- Be3Al2Si6O18 (at 589 nm, beryl, flux-grown synthetic emerald, iron added, along c): refractive index (lab-measured) 1.574
- CaTiO3 (at 589 nm): refractive index (lab-measured) 2.4
- CdS (P63mc, at 600 nm, hexagonal (greenockite), in the basal plane): refractive index (lab-measured) 2.483
- CdSe: refractive index (lab-measured) 2.55
- As2Te3 (film, wavelength 1-8 um): refractive index (lab-measured) 3.8
- Al4(Si4O10)(OH)8 (at 589 nm, nacrite, single value): refractive index (lab-measured) 1.56
- NaAlSi3O8 (at 589 nm, least principal value): refractive index (lab-measured) 1.5274
- (NH4)2Ca(SO4)2(H2O) (P21/m, at 589 nm, koktaite, least principal value): refractive index (lab-measured) 1.524
- Si (at 620 nm): refractive index (lab-measured) 3.92
- Be3Al2Si6O18 (P6/mcc, at 589 nm, beryl, in the basal plane): refractive index (lab-measured) 1.58
- Pb3Cu(CrO4)(SiO3)(OH)4(H2O)2 (at 589 nm, macquartite, middle principal value): refractive index (lab-measured) 2.31
- SiO2 (amorphous, fused quartz, visible range): refractive index (lab-measured) 1.46
- HIO3 (at 650 nm, α, axes in IRE convention, b = 7.7333 A, along b, 298 K): refractive index (lab-measured) 1.9571
- H2UO2(SO4)2(H2O)5 (at 589 nm, greatest principal value): refractive index (lab-measured) 1.586
- BaTiO3 (at 1064.2 nm, point group 4mm, along c): refractive index (lab-measured) 2.297
- CaSO4 (CaSO4 II (anhydrite), average over directions): refractive index (lab-measured) 1.587
- SnO2 (P42/mnm, cassiterite, red light, artificial violet crystal, along c): refractive index (lab-measured) 2.0817
- KIO2F2 (at 1060 nm, along a, 298 K): refractive index (lab-measured) 1.597
- Pb2SO5 (C2/m, at 589 nm, lanarkite, middle principal value): refractive index (lab-measured) 2.007
- BaY2F8 (at 589 nm, greatest principal value): refractive index (lab-measured) 1.5356
- KH2PO4 (at 404.656 nm, tetragonal, along c): refractive index (lab-measured) 1.4793
- NaAlSi2O6 (at 589 nm, jadeite, approximate average for gem material): refractive index (lab-measured) 1.66
- CaF2 (polycrystal, approximate, hot-pressed, infrared): refractive index (lab-measured) 1.42
- Na3SrPO4CO3 (at 589 nm, middle principal value): refractive index (lab-measured) 1.564
- Sn (at 620 nm, bulk metal): refractive index (lab-measured) 1.249
- Ba0.7Sr0.3TiO3 (P4mm, film, at 850 nm, tetragonal perovskite, average over 800-900 nm, polycrystalline PLD film on quartz, 298 K): refractive index (lab-measured) 1.94
- LiNbO3 (at 600 nm, rhombohedral, in the basal plane, 298 K): refractive index (lab-measured) 2.297
- RbTi(SO4)2(H2O)12 (at 589 nm): refractive index (lab-measured) 1.465
- NaSc(SO4)2 (at 589 nm, β, greatest principal value): refractive index (lab-measured) 1.569
- K2CuCl4(H2O)2 (at 431 nm, in the basal plane): refractive index (lab-measured) 1.6642
- CoSO4(H2O)6 (C2/c, at 589 nm, moorhouseite, greatest principal value): refractive index (lab-measured) 1.497
- LiNb0.08Ta0.92O3 (at 900 nm, in the basal plane, 293 K): refractive index (lab-measured) 2.1557